Experimental results

## InSb (for Te, 630 to 770 K)
Measured results
activation energy of diffusion: 115 kJ/mol

## Fe (Im-3m, polycrystal, α, paramagnetic, for Cr, 1043 to 1150 K)
Measured results
activation energy of diffusion: 271 kJ/mol

## Ti (β, chemical interdiffusion, 0-10 at% Zr, for Zr, 1173 to 1573 K)
Measured results
activation energy of diffusion: 168 kJ/mol

## Pt (for O, 1708 to 1777 K)
Measured results
activation energy of diffusion: 326.6 kJ/mol

## GaSb (for Cd, 770 to 900 K)
Measured results
activation energy of diffusion: 69.5 kJ/mol

## W (bcc, low-temperature part of curved Arrhenius plot, for W, 1705 to 3409 K)
Measured results
activation energy of diffusion: 525.8 kJ/mol

## Zr (β, chemical diffusion, for N, 1193 to 1913 K)
Measured results
activation energy of diffusion: 128.6 kJ/mol

## Co0.4Fe0.6 (fcc, interdiffusion, for Co-Fe, 1273 to 1673 K)
Measured results
activation energy of diffusion: 216.5 kJ/mol